Researchers measured Dy6NiSi2S14 (hexagonal, calculated from X-ray cell) and found that its density is 5.4274 g/cm³. Researchers measured Th(NO3)4(H2O)5 (Fdd2, orthorhombic) and found that its density is 2.84 g/cm³.